Measured properties

In the laboratory, U5Ge3 (298 K) shows a formation enthalpy of -56.2 kcal/mol.
According to lab measurements, K4Fe(CN)6 (298 K) has a formation enthalpy of -131.8 kcal/mol.